As measured, Se (gray, hexagonal) is found to have a melting point of 220.8 °C.
CdIn2Se4 was studied experimentally, and its melting point equals 917 °C.